Cs₂Hg₆S₇ is a semiconductor. Its bandgap is 1.63 eV. Y₂O₂S is a wide-gap material with a bandgap of approximately 4.7 eV.